Measured properties

As measured, ZnO (P63mc, wurtzite, low temperature, A valence band to conduction band) is found to have a band gap of 3.44 eV. As measured, BaO (Fm-3m, rocksalt) is found to have a band gap of 4.0 eV.